[measured] SrFe3Cr9O19 (4f1 site, relative to Rh, paramagnetic, for Fe, 467 K): isomer shift = 0.11 mm/s
[measured] FeF3 (P6/mmm, hexagonal tungsten bronze, relative to metallic iron at 300 K, for Fe): isomer shift = 0.47 mm/s
[measured] Ta (relative to alpha-Fe; dilute 57Fe source atoms in this host, sign converted to absorber convention, for Fe, 298 K): isomer shift = 0.033 mm/s
[measured] Fe3O4 (Fd-3m, magnetite, tetrahedral A site, relative to stainless steel, for Fe, 300 K): isomer shift = 0.45 mm/s